Band gap
- RhBe2: 0 eV
- RhSe3: 0.7 eV